formula	Young's modulus (experimental) [GPa]
ZnSe (polycrystal, CVD material)	70.3
Nb (polycrystal, cast niobium, 2470 K)	96
Cu (polycrystal, tough pitch, 99.94% Cu, 0.04% O)	110.32
Ta (polycrystal, annealed sheet, 300 K)	194
AlN	357
WC (fibre or wire, tensile)	717
P (black phosphorus, few-layer, along zigzag)	58.6
Pr (dhcp)	38
Co (β (HCP))	211
Nb (298 K)	103.4
Tm (P63/mmc, hcp)	74.8
TiN (film, industrial coating on Al2O3+TiC ceramic)	305
Ti (nominal handbook value)	104
VSi2	331
Al (polycrystal, 294 K)	73.1
NbC (1503 K)	470
Al2O3 (amorphous, film, ALD film on Si substrate)	145
SiC (ceramic, commercial material, 293 K)	345
SiO2 (amorphous, film, TEOS-deposited oxide)	70
SiC (β, whisker, along whisker axis)	620
Cu (mean value)	125
Fe78B10Si12 (amorphous)	120
Co75B10Si15 (amorphous)	160
Ba(Mg0.33Ta0.67)O3 (ceramic, minor BaTa2O6 and Ba4Ta2O9 secondary phases)	186
C (diamond, nanoindenter tip)	1200
W (fiber)	400
Ca (Fm-3m, fcc)	21
Al (wire)	68.9
Ge0.3Se0.7 (amorphous)	21
Sn (I41/amd, β-Sn, body-centred tetragonal, along [100])	23.6
Al2O3 (polycrystal, high-purity FP fibre)	380
Al18B4O33 (whisker)	400